GaSb (F-43m, zinc blende) by measurement -> electron mass 0.039 m_e
PbTe (low temperature, longitudinal) by measurement -> electron mass 0.25 m_e
KCl (polaron mass) by measurement -> electron mass 0.922 m_e
Ba8Ga16Si30 (density-of-states, 298 K) by measurement -> electron mass 2.2 m_e
InP by measurement -> electron mass 0.076 m_e
SnO2 (P42/mnm, longitudinal) by measurement -> electron mass 0.23 m_e
Ge (mean of anisotropic masses, single valley) by measurement -> electron mass 0.22 m_e
Ge by measurement -> electron mass 0.55 m_e
AlAs (low temperature) by measurement -> electron mass 0.71 m_e
InSb (zincblende) by measurement -> electron mass 0.0136 m_e
PbTe (conductivity (electric-susceptibility) mass, doped samples, 300 K) by measurement -> electron mass 0.1 m_e
PbTe (transverse, 0 K) by measurement -> electron mass 0.024 m_e
Ge (averaged effective mass from free-carrier dispersion, error 0.04) by measurement -> electron mass 0.09 m_e
BaTiO3 (n-type) by measurement -> electron mass 6.5 m_e
PbSe (Fm-3m, NaCl structure, L-point valley, band-edge mass, transverse) by measurement -> electron mass 0.037 m_e
ZnS by measurement -> electron mass 0.25 m_e